GeLaPt is a metal ($E_g$ = 0 eV).

HgEuGeSe4 ($E_g$ = 1.97 eV) is a semiconductor.